Laboratory data

Task: give the experimental result for Zr0.8Sn0.2TiO4 (ceramic, microwave frequency, hot forged at 1350 C).
Answer: static permittivity 38

Task: give the experimental result for BeO (ceramic, 773 K).
Answer: static permittivity 5.8

Task: give the experimental result for YFeO3 (real part, at submillimetre wavelengths (100-1000 GHz), near F-mode AFMR, along c, 300 K).
Answer: static permittivity 25.4

Task: give the experimental result for La2O3 (approximate).
Answer: static permittivity 30

Q: What static permittivity has been measured for BaSO4 (barytes, along b)?
A: 12.6.

Task: give the experimental result for SiO2 (amorphous, film, TEOS-deposited film).
Answer: static permittivity 4

Task: give the experimental result for (NH4)2SO4 (small AC field, along a, 298 K).
Answer: static permittivity 10

Task: give the experimental result for BaNd2Ti4O12 (ceramic, microwave frequency).
Answer: static permittivity 77

Q: What static permittivity has been measured for SiO2 (quartz, X-cut, free, along a)?
A: 4.5.

Task: give the experimental result for ZnS.
Answer: static permittivity 8.347

Task: give the experimental result for ZnO (hexagonal 6mm, constant strain (clamped), in the basal plane).
Answer: static permittivity 8.55

Q: What static permittivity has been measured for AlN?
A: 8.9.